## Cu2O
Experimental results
formation enthalpy: -165.9 kJ/mol

## Sc2S3 (298 K)
Experimental results
formation enthalpy: -1171.5 kJ/mol